Na2MgAl10O17 (R-3m, β″-alumina, MgO-stabilized, 8.10% Na2O, 5.00% MgO) was studied experimentally, and its unit cell equals a = 5.622 Å, c = 33.51 Å. RhSbAs (CoSb2 type) was studied experimentally, and its unit cell equals a = 6.36 Å, b = 6.28 Å, c = 6.41 Å. As measured, VN0.37 (hexagonal β, lower nitrogen phase limit) is found to have a unit cell of a = 2.832 Å, c = 4.533 Å. Sb2Se3 (orthorhombic) was studied experimentally, and its unit cell equals a = 11.633 Å, b = 11.78 Å, c = 3.985 Å. NaTaO3 (cubic) was studied experimentally, and its unit cell equals a = 3.888 Å. As measured, Cu2ZnSiSe4 (wurtz-stannite, 300 K) is found to have a unit cell of a = 7.833 Å, b = 6.726 Å, c = 6.45 Å. As measured, W5Si3 (I4/mcm, W5Si3 type, tI32) is found to have a unit cell of a = 9.604 Å, c = 4.97 Å. Mo2C (α, orthorhombic) was studied experimentally, and its unit cell equals b = 6.034 Å.